Experimental results

composition, source, static permittivity
Si (500 Hz to 30 MHz), experimental, 11.7
"Pb0.95Sr0.05(Zr0.52Ti0.44Ni0.04)O3 (ceramic, eps33 at constant stress, along poling axis, along c)", experimental, 1000
"SnS (along c, 298 K)", experimental, 32
KBr (low temperature), experimental, 4.52
"I2 (at 50 kHz-10 MHz, along c, 298 K)", experimental, 40
"KH2PO4 (point group -42m, along c, 298 K)", experimental, 20
"HCN (solid, at -70 C, 203 K)", experimental, 3.05
"Si (diamond, 4.2 K)", experimental, 12.1
Mg2Sn, experimental, 23.75
"K3Li2Nb5O15 (tetragonal, along a, 298 K)", experimental, 309
"BeO (ceramic, at 1 MHz, ceramic of density 2.8 g/cm3)", experimental, 6.5
"LiNbO3 (constant stress (unclamped), along c)", experimental, 30
"ZnS (α, 300 K)", experimental, 8.6
"Ba3ZnNb2O9 (ceramic, microwave frequency, sintered at 1350 C for 4 h)", experimental, 40
"MgO (Fm-3m, NaCl structure, at 10 GHz)", experimental, 9.6
"Pb0.72La0.28Ti0.93O3 (film, 1 kHz-1 MHz, low field)", experimental, 1400
"MgF2 (tetragonal, at 32.9 GHz)", experimental, 5.165
"SiO2 (quartz, at 900 GHz, in the basal plane, 298 K)", experimental, 4.47
"Na0.4975K0.4975Ca0.005Nb0.995Ti0.005O3 (ceramic, 97.6% dense)", experimental, 553
"Ba2NaNb5O15 (clamped, along c)", experimental, 20
"LiNa3MoO4(H2O)6 (at 1 kHz, in the basal plane, 298 K)", experimental, 6.7
"Pb0.85Sr0.15ZrO3 (ceramic, orthorhombic perovskite, approximate)", experimental, 81
"Al2SiO4F2 (topaz, along c)", experimental, 6.3
ZnSe (300 K), experimental, 8.4
"NaNO2 (orthorhombic, eps33, constant stress, along Z)", experimental, 5
"LaAlO3 (polycrystal, rhombohedral, orientational average)", experimental, 23.7
"BaTiO3 (ceramic, poled ceramic, constant stress (unclamped), in the basal plane)", experimental, 1450
"Al2O3 (ceramic, 99.5% alumina, microwave substrate)", experimental, 10
"Ca0.93Pr0.07(Li0.3333Nb0.6667)0.95Zr0.05O3 (ceramic, orthorhombic perovskite, microwave frequency, oxygen-deficient (O3-delta), over 96% dense)", experimental, 30.2
"Al2O3 (ceramic, alumina)", experimental, 9.9
"ZnS (unclamped, at 10 kHz, along a, 298 K)", experimental, 8.37
"MnWO4 (tensor component 11, 5 to 500 kHz, along x1 axis, 298 K)", experimental, 19.3